## Ag3Co(CN)6 (polycrystal, I, to phase II, non-hydrostatic pressure, 298 K)
Lab-measured results
transition pressure: 0.2 GPa

## LaFeO3 (Pnma, orthorhombic perovskite, Pbnm, to Ibmm structure, solid-state-synthesised sample)
Lab-measured results
transition pressure: 21.1 GPa

## Ni2SiO4 (olivine, to spinel, 1270 K)
Lab-measured results
transition pressure: 3.1 GPa

## CaCO3 (CaCO3-II, to CaCO3-III, read from phase boundary, 400 K)
Lab-measured results
transition pressure: 2.6 GPa

## RbI (Fm-3m, NaCl type, to CsCl type (coordination 6 to 8))
Lab-measured results
transition pressure: 0.4 GPa

## Sr (bcc, to undetermined structure)
Lab-measured results
transition pressure: 26 GPa

## Al0.6CoCrFeNi (bcc, to orthorhombic, silicone oil or helium medium)
Lab-measured results
transition pressure: 10.6 GPa

## AgI (I, to III, 378 K)
Lab-measured results
transition pressure: 0.2942 GPa

## Fe2O3 (R-3c, hematite, to post-perovskite, Cmcm, with laser heating)
Lab-measured results
transition pressure: 68 GPa

## Ho (cF4 (Cu type), to hR8 (Pr type), 298 K)
Lab-measured results
transition pressure: 58 GPa

## KBr (Fm-3m, B1 (rock-salt), to B2 (CsCl type), 298 K)
Lab-measured results
transition pressure: 1.9 GPa

## Zn0.84Be0.16Se (semiconductor to metallic phase, increasing pressure)
Lab-measured results
transition pressure: 21.1 GPa